Laboratory data

[measured] NaNBa3 (P63/mmc, hexagonal antiperovskite): unit cell = a = 8.44 Å, c = 6.98 Å
[measured] Sn2S3 (ottemannite): unit cell = a = 8.79 Å, b = 14.02 Å, c = 3.74 Å
[measured] K2Al2Si6O16 (I4/m, hollandite type, high-pressure phase): unit cell = a = 9.36 Å, c = 2.74 Å
[measured] FeSbS (gudmundite): unit cell = a = 6.02 Å, b = 5.93 Å, c = 6.02 Å